[measured] HfN (fcc): linear thermal expansion coefficient = 6.9 10⁻⁶/K
[measured] Mn (I-43m, α, 273 to 373 K): linear thermal expansion coefficient = 23 10⁻⁶/K
[measured] BaTiO3 (cubic, 1073 K): linear thermal expansion coefficient = 15 10⁻⁶/K
[measured] Si (approximate): linear thermal expansion coefficient = 3 10⁻⁶/K
[measured] Ba2FeMoO6 (perovskite, oxygen-deficient, in H2, 873 to 1173 K): linear thermal expansion coefficient = 14 10⁻⁶/K
[measured] KBr (cubic, 300 K): linear thermal expansion coefficient = 38 10⁻⁶/K
[measured] Zr2Be17 (hexagonal, 293 to 1700 K): linear thermal expansion coefficient = 15 10⁻⁶/K
[measured] Ti3AlC2 (312 MAX phase, along a): linear thermal expansion coefficient = 8.5 10⁻⁶/K